| Compound | $E_g$ (eV) |
|---|---|
| U3Ir | 0 |
| B2Ir3La | 0 |
| HfIrSi | 0 |
| ThIrSi | 0 |
| IrP2 | 1.1 |
| Ir3Th | 0 |
| IrSi3Th | 0 |
| Ir3Th7 | 0 |
| Be5Ir | 0 |
| GeIrLa | 0 |